## FeGeMn (P63/mmc, Ni2In type)
Experimental results
unit cell: a = 4.1 Å, c = 5.22 Å

## Nb1.12S2 (R3m, 3R)
Experimental results
unit cell: a = 3.33 Å, c = 17.8 Å

## Pa (β, bcc, 1459 K)
Experimental results
unit cell: a = 3.81 Å

## PtO2 (hexagonal)
Experimental results
unit cell: a = 3.1 Å, c = 4.35 Å

## SrPd2 (Fd-3m, Cu2Mg type (C15))
Experimental results
unit cell: a = 7.8 Å

## Ti4GaC3 (MAX phase)
Experimental results
unit cell: a = 3.06 Å

## CaCrO4 (I41/amd, ZrSiO4 type)
Experimental results
unit cell: a = 7.25 Å, c = 6.34 Å

## Fe3O4 (powder)
Experimental results
unit cell: a = 8.39 Å

## Yb (P63/mmc, α, hcp (Mg type), phase stable below -3 C)
Experimental results
unit cell: a = 3.88 Å, c = 6.39 Å

## CuFe2O4 (tetragonal spinel, slow cooled, pseudo-cubic spinel cell)
Experimental results
unit cell: a = 8.22 Å, c = 8.7 Å

## Cr2Al (298 K)
Experimental results
unit cell: a = 3 Å, c = 8.65 Å

## SrMg2 (P63/mmc, C14 (MgZn2 type))
Experimental results
unit cell: a = 6.43 Å, c = 10.47 Å

## BeI2 (P4/nbm, tetragonal)
Experimental results
unit cell: a = 6.09 Å, c = 10.63 Å

## ZnTe (cubic)
Experimental results
unit cell: a = 6.1 Å

## ICN (hexagonal)
Experimental results
unit cell: a = 6.87 Å, c = 6.02 Å

## NbH2 (Fm-3m, fluorite, 298 K)
Experimental results
unit cell: a = 4.57 Å

## Ir4Ge5 (P-4c2, 298 K)
Experimental results
unit cell: c = 18.35 Å

## Cr5Si3 (tI32)
Experimental results
unit cell: a = 9.19 Å

## Co2Ti (Fd-3m, C15 Cu2Mg type)
Experimental results
unit cell: a = 6.7 Å

## BiMn (hP4)
Experimental results
unit cell: a = 4.29 Å

## Cu2Te (hexagonal superstructure)
Experimental results
unit cell: a = 12.54 Å, c = 21.71 Å

## Sr(AlH4)2 (orthorhombic)
Experimental results
unit cell: a = 9.12 Å, b = 5.22 Å, c = 4.33 Å

## Co2Si (Ni2Si type)
Experimental results
unit cell: a = 7.14 Å, b = 4.94 Å, c = 3.75 Å

## FeSe2 (marcasite, 298 K)
Experimental results
unit cell: a = 4.8 Å